Measured properties

CaAl2SiO6 (pyroxene, 298.15 K) was studied experimentally, and its standard entropy equals 146.44 J/(mol K).
As measured, CaWO4 (298 K) is found to have a standard entropy of 126.4 J/(mol K).
As measured, VF4 (298 K) is found to have a standard entropy of 121.4 J/(mol K).
ZnBr2 (298 K) was studied experimentally, and its standard entropy equals 137 J/(mol K).
As measured, SiO2 (coesite, 298 K) is found to have a standard entropy of 39.4 J/(mol K).
NaReO4 (298 K) was studied experimentally, and its standard entropy equals 151.5 J/(mol K).
Re2O7 (298 K) was studied experimentally, and its standard entropy equals 207.1 J/(mol K).
ThO2 (Fm-3m, CaF2 type, 298 K) was studied experimentally, and its standard entropy equals 65.3 J/(mol K).